Experimental results

ZnGeP2 (at 9600 nm, d36) | experimental | second-harmonic coefficient 75 pm/V
GaSe (at 10600 nm, d22) | experimental | second-harmonic coefficient 54 pm/V
ZnO (P63mc, zincite, d15) | experimental | second-harmonic coefficient 1.8 pm/V
KH2PO4 (at 694.3 nm, d14) | experimental | second-harmonic coefficient 0.39 pm/V